Reported measurements

According to lab measurements, Ag2SO4 (α, for Ag, 703 to 973 K) has an activation energy of diffusion of 27 kcal/mol.

According to lab measurements, Ti (polycrystal, β, low-activation-energy term of two-exponential fit, for Cr, 1243 to 1923 K) has an activation energy of diffusion of 37 kcal/mol.

According to lab measurements, Zr (for D, 373 to 498 K) has an activation energy of diffusion of 11 kcal/mol.

In the laboratory, Nb0.2Ti0.8 (chemical interdiffusion, smoothed against composition, for Nb, 1273 to 1863 K) shows an activation energy of diffusion of 44 kcal/mol.

In the laboratory, U (polycrystal, γ, for Mn, 1060 to 1212 K) shows an activation energy of diffusion of 14 kcal/mol.

According to lab measurements, Co0.56Ga0.44 (polycrystal, for Co) has an activation energy of diffusion of 67 kcal/mol.

In the laboratory, UO2 (polycrystal, for Zr, 1393 to 1692 K) shows an activation energy of diffusion of 59 kcal/mol.

According to lab measurements, U0.59Zr0.41 (polycrystal, for Zr, 1173 to 1338 K) has an activation energy of diffusion of 28 kcal/mol.

According to lab measurements, Ag0.951Cd0.049 (for Ag, 773 to 1073 K) has an activation energy of diffusion of 37 kcal/mol.

In the laboratory, Al (initial alloy 0.84 at% Zn, for Zn, 688 to 828 K) shows an activation energy of diffusion of 28 kcal/mol.

According to lab measurements, Nb (bcc, low-temperature term of two-exponential fit, for Nb) has an activation energy of diffusion of 95 kcal/mol.

According to lab measurements, Zn (polycrystal, for Zn, 533 to 673 K) has an activation energy of diffusion of 24 kcal/mol.

According to lab measurements, ZnFe2O4 (for Zn) has an activation energy of diffusion of 82 kcal/mol.

In the laboratory, Co (chemical diffusion, 0-17 at% V, for V, 1373 to 1573 K) shows an activation energy of diffusion of 53 kcal/mol.

According to lab measurements, Pt (Fm-3m, polycrystal, fcc, for Pt, 1598 to 1873 K) has an activation energy of diffusion of 68 kcal/mol.

According to lab measurements, Ta (polycrystal, for O, 423 to 623 K) has an activation energy of diffusion of 27 kcal/mol.

In the laboratory, Be (for Cu, in the basal plane, 973 to 1273 K) shows an activation energy of diffusion of 46 kcal/mol.

In the laboratory, Ti (polycrystal, β, low-energy term of two-exponential fit, for Ta, 1187 to 1873 K) shows an activation energy of diffusion of 34 kcal/mol.

According to lab measurements, Th (polycrystal, α, for Th) has an activation energy of diffusion of 72 kcal/mol.

According to lab measurements, Fe0.992Al0.008 (for Fe, 973 to 1173 K) has an activation energy of diffusion of 53 kcal/mol.

According to lab measurements, Si (for As) has an activation energy of diffusion of 82 kcal/mol.

According to lab measurements, Cu0.92Be0.08 (for Be) has an activation energy of diffusion of 37 kcal/mol.

In the laboratory, U (polycrystal, γ, for Cr, 1117 to 1221 K) shows an activation energy of diffusion of 22 kcal/mol.

In the laboratory, Mo (chemical diffusion, for O, 473 K) shows an activation energy of diffusion of 31 kcal/mol.